{"formula": "YAlO3", "source": "measured", "melting point [°C]": 1870}
{"formula": "Pb2P2Se6 (congruent)", "source": "measured", "melting point [°C]": 784}